Measured properties

Researchers measured Pt2Si (4f, for Pt) and found that its core-level binding energy is 72.5 eV.
When In (4d5/2, relative to Fermi level, for In) is measured, the core-level binding energy is 16.7 eV.
Researchers measured Au (4f, higher-energy line of doublet, approximate, for Au) and found that its core-level binding energy is 88 eV.
When Nd (5p, doublet unresolved, for Nd) is measured, the core-level binding energy is 21.1 eV.